{"formula": "BeO (ceramic, sintered, 3.5% porosity, 1473 K)", "source": "lab-measured", "linear thermal expansion coefficient [10⁻⁶/K]": 11}
{"formula": "Al2SiO5 (sillimanite)", "source": "lab-measured", "linear thermal expansion coefficient [10⁻⁶/K]": 4.6}
{"formula": "Al (99.9+ purity, 293 K)", "source": "lab-measured", "linear thermal expansion coefficient [10⁻⁶/K]": 22}
{"formula": "Ti3O (293 to 373 K)", "source": "lab-measured", "linear thermal expansion coefficient [10⁻⁶/K]": 3.3}
{"formula": "CaCO3 (aragonite, along a, 273 K)", "source": "lab-measured", "linear thermal expansion coefficient [10⁻⁶/K]": 9.9}
{"formula": "KBr", "source": "lab-measured", "linear thermal expansion coefficient [10⁻⁶/K]": 42}
{"formula": "LaAlO3 (average)", "source": "lab-measured", "linear thermal expansion coefficient [10⁻⁶/K]": 9.1}
{"formula": "CsBr (Pm-3m, CsCl structure, 800 K)", "source": "lab-measured", "linear thermal expansion coefficient [10⁻⁶/K]": 69}